Measured properties

When K0.34Na0.66AlSi3O8 (minimum melting point of solid solution series) is measured, the melting point is 1063 °C.
Researchers measured FeCl2 and found that its melting point is 677 °C.
When CoSi2 is measured, the melting point is 1326 °C.
When K3MoF6 is measured, the melting point is 734 °C.